Values from experiment

In the laboratory, CoFe2O4 (Fd-3m, spinel, approximate) shows a Curie temperature of 793 K.
According to lab measurements, La1.2Sr1.8Mn2O7 has a Curie temperature of 135 K.
According to lab measurements, Fe2B has a Curie temperature of 1015 K.
In the laboratory, Gd2Fe14C shows a Curie temperature of 613 K.
According to lab measurements, BaFe12O19 (P63/mmc, magnetoplumbite, spontaneous magnetization perpendicular to c, in the basal plane) has a Curie temperature of 709.5 K.
In the laboratory, MnFeP0.5Ge0.5 shows a Curie temperature of 570 K.
In the laboratory, MnFe0.95P0.605Si0.33B0.065 shows a Curie temperature of 274 K.
According to lab measurements, HoCo3B2 (second-order transition) has a Curie temperature of 11.8 K.
According to lab measurements, Er (transition from cycloidal antiferromagnet to ferromagnetic helicoid) has a Curie temperature of 19 K.
In the laboratory, NdMn2Ge2 (I4/mmm, ThCr2Si2 type) shows a Curie temperature of 334 K.
According to lab measurements, NiCr2O4 (spinel, tetragonally distorted, ferrimagnetic ordering, labelled Néel temperature) has a Curie temperature of 72 K.
According to lab measurements, Lu2Co7 has a Curie temperature of 453 K.